Measurements on NdMo6S8 (R-3, rhombohedral, hexagonal axes) yield a unit cell of a = 9.1 Å, c = 11.42 Å. By experiment, one obtains for (NH4)2Mn(SO4)2(H2O)6 (Tutton salt, monoclinic) a unit cell of c = 6.253 Å. By experiment, one obtains for HgBa2Ca4Cu5O12 (Hg-1245, annealed in nitrogen at 300 C, underdoped) a unit cell of a = 3.853 Å, c = 22.181 Å. Measurements on ZnO (bulk) yield a unit cell of a = 3.25 Å, c = 5.204 Å. Measurements on Mn2SiO4 (tephroite, olivine type) yield a unit cell of a = 10.596 Å, b = 6.257 Å, c = 4.902 Å. By experiment, one obtains for Si a unit cell of a = 5.428 Å. By experiment, one obtains for CuMnO2 (crednerite, synthetic) a unit cell of b = 2.884 Å. By experiment, one obtains for CsCl (cF8) a unit cell of a = 7.02 Å.